Reported measurements

According to lab measurements, Sn (enthalpy of atomisation at 298 K, 298 K) has a cohesive energy of 72 kcal/mol.

According to lab measurements, S (enthalpy of atomisation at 298 K, 298 K) has a cohesive energy of 66 kcal/mol.